KPb2Br5
Band gap: 4.12 eV

K6Sb12O18(SbS3)2
Band gap: 2.25 eV